Reported measurements

SrLi(PO3)3 (long-chain polyphosphate, incongruent) | measured | melting point 1025 K
Se | measured | melting point 493.9 K
Th | measured | melting point 2025 K
Ta4ZrC5 | measured | melting point 4215 K
Mn2SiO4 (orthorhombic) | measured | melting point 1600 K
CsNO3 (cubic) | measured | melting point 678 K
CrB (orthorhombic) | measured | melting point 2272 K
Cu2SiS3 (high-temperature form) | measured | melting point 1200 K
UO2 (Fm-3m, fluorite) | measured | melting point 3100 K
WC | measured | melting point 3130 K
Sm2(WO4)3 (C2/c, monoclinic) | measured | melting point 1428 K
Al2O3 (R-3c, corundum) | measured | melting point 2290 K